{"formula": "Ni (293 K)", "source": "experimental", "Poisson's ratio": 0.31}
{"formula": "Ir (polycrystal, 298 K)", "source": "experimental", "Poisson's ratio": 0.25}
{"formula": "PbSe", "source": "experimental", "Poisson's ratio": 0.28}
{"formula": "Si (-S12/S11, from single-crystal elastic constants, along [100], 298 K)", "source": "experimental", "Poisson's ratio": 0.28}
{"formula": "Cr", "source": "experimental", "Poisson's ratio": 0.21}
{"formula": "PbS (polycrystal)", "source": "experimental", "Poisson's ratio": 0.27}
{"formula": "Sm (rhombohedral, 300 K)", "source": "experimental", "Poisson's ratio": 0.27}
{"formula": "Al2O3 (R-3c, ceramic, α (corundum), 99.5% alumina, 3.87 g/cm3)", "source": "experimental", "Poisson's ratio": 0.22}
{"formula": "Ca5(PO4)3(OH) (ceramic, hydroxyapatite, spark plasma sintered, 298 K)", "source": "experimental", "Poisson's ratio": 0.28}
{"formula": "B2O3 (amorphous, 293 K)", "source": "experimental", "Poisson's ratio": 0.26}
{"formula": "Cu (polycrystal, rolled)", "source": "experimental", "Poisson's ratio": 0.37}
{"formula": "SrSO4 (celestite)", "source": "experimental", "Poisson's ratio": 0.38}
{"formula": "Sn (300 K)", "source": "experimental", "Poisson's ratio": 0.35}
{"formula": "Si", "source": "experimental", "Poisson's ratio": 0.28}
{"formula": "Be (polycrystal, vacuum hot-pressed, grade O-30)", "source": "experimental", "Poisson's ratio": 0.1}
{"formula": "LaSi3N5 (ceramic)", "source": "experimental", "Poisson's ratio": 0.24}
{"formula": "SiO2 (amorphous, film, ion-beam sputtered, annealed at 750 C)", "source": "experimental", "Poisson's ratio": 0.21}
{"formula": "SiO2 (amorphous, vitreous, 298 K)", "source": "experimental", "Poisson's ratio": 0.17}
{"formula": "Ni3Sn4 (298 K)", "source": "experimental", "Poisson's ratio": 0.33}
{"formula": "CdTe", "source": "experimental", "Poisson's ratio": 0.35}